[measured] ZrSiO4 (tetragonal): formation enthalpy = -1990 kJ/mol
[measured] LiAlH4 (298 K): formation enthalpy = -117 kJ/mol
[measured] SiO2 (tridymite α): formation enthalpy = -910 kJ/mol
[measured] PtBr3 (298.15 K): formation enthalpy = -131 kJ/mol